[measured] TiO2 (P42/mnm, rutile, average over directions): refractive index = 2.71
[measured] MgSiO3 (at 589 nm, clinoenstatite, middle principal value): refractive index = 1.66
[measured] KLa(SO4)2(H2O) (P21/c, at 488 nm, greatest principal value, 298 K): refractive index = 1.608
[measured] NaCaB5O9(H2O)8 (P-1, at 589 nm, ulexite, least principal value): refractive index = 1.496
[measured] As2O3 (at 589 nm, 3-coordinated As): refractive index = 1.755
[measured] KH2PO4 (at 632.816 nm, tetragonal, along c): refractive index = 1.4668
[measured] Mn2(AsO4)(OH) (at 589 nm, sarkinite, greatest principal value): refractive index = 1.8085
[measured] UO4(H2O)2 (Immm, at 589 nm, metastudtite, least principal value): refractive index = 1.64